## Co78Si9B13 (amorphous, metallic glass)
Lab-measured results
Poisson's ratio: 0.29

## CsCl (polycrystal, cubic, polycrystalline average calculated from single-crystal elastic data, 293 K)
Lab-measured results
Poisson's ratio: 0.27

## SiC (ceramic, sintered, high density plate)
Lab-measured results
Poisson's ratio: 0.16

## Al2O3 (ceramic, dense ceramic)
Lab-measured results
Poisson's ratio: 0.25

## C (Fd-3m, film, diamond, nanocrystalline CVD diamond)
Lab-measured results
Poisson's ratio: 0.07

## Pt (fcc)
Lab-measured results
Poisson's ratio: 0.34

## W (Im-3m, bcc)
Lab-measured results
Poisson's ratio: 0.29

## SiC (ceramic, pressureless sintered, <1% foreign phase)
Lab-measured results
Poisson's ratio: 0.16

## C (Fd-3m, polycrystal, diamond, CVD diamond, random crystallites)
Lab-measured results
Poisson's ratio: 0.075

## CsBr (Pm-3m, CsCl structure, Hill average of single-crystal constants, 293 K)
Lab-measured results
Poisson's ratio: 0.266

## Th (polycrystal)
Lab-measured results
Poisson's ratio: 0.3

## La
Lab-measured results
Poisson's ratio: 0.28

## Si3N4 (amorphous, film, LPCVD)
Lab-measured results
Poisson's ratio: 0.35

## Cu6Sn5 (298 K)
Lab-measured results
Poisson's ratio: 0.309

## Cr (Im-3m, bcc)
Lab-measured results
Poisson's ratio: 0.21

## GaSb (F-43m, sphalerite)
Lab-measured results
Poisson's ratio: 0.3

## Ag (Fm-3m, fcc, 298 K)
Lab-measured results
Poisson's ratio: 0.37

## Pt (face-centered cubic)
Lab-measured results
Poisson's ratio: 0.38

## Ag (>99% pure)
Lab-measured results
Poisson's ratio: 0.37

## Ni (polycrystal, wrought, value given for metal and its alloys, 298 K)
Lab-measured results
Poisson's ratio: 0.31

## Zn (polycrystal, wrought, commercial purity)
Lab-measured results
Poisson's ratio: 0.25

## Al
Lab-measured results
Poisson's ratio: 0.345

## Al
Lab-measured results
Poisson's ratio: 0.348

## Ge (equals C12/(C11+C12), along [100])
Lab-measured results
Poisson's ratio: 0.273